$E_g$(K2Na2Sn3S8) = 2.38 eV. Take the energy gap of Ag2CdGeS4 to be approximately 2.32 eV.